Reported measurements

formula & method & transverse speed of sound [m/s] \\
\hline
BN (P63mc, wurtzite, orientational average) & experiment & 11450 \\
Na2CoGeO4 (orthorhombic, along [100]) & experiment & 3250 \\
Sn (rolled, 298 K) & experiment & 1670 \\
Fe3O4 (Fd-3m, magnetite, inverse spinel, isotropic aggregate average from single-crystal constants) & experiment & 3407 \\
Mo (polycrystal, bcc) & experiment & 3497 \\
LiNbO3 (quasi-transverse, polarised nearly perpendicular to X, along Y+163° cut normal) & experiment & 4560 \\
Al2O3 (ceramic, sample density 3.80 g/cm3) & experiment & 6360 \\
Zn4Si2O7(OH)2(H2O) (hemimorphite, single observed shear mode, near a-b plane; along = direction cosines, along [-0.89,0.455,0.011], 298 K) & experiment & 2465 \\
K0.47Na0.53NbO3 (poled along [001]C, polarised parallel to poling (c44D), along [100], 298 K) & experiment & 4205 \\
Cr (isotropic, derived from tabulated elastic moduli) & experiment & 4005 \\
Zn4Si2O7(OH)2(H2O) (hemimorphite, single observed shear mode, near a-b plane; along = direction cosines, along [-0.228,-0.973,0.041], 298 K) & experiment & 2667 \\
KAl2(AlSi3O10)(OH)2 (muscovite, isotropic average, natural mineral) & experiment & 3360 \\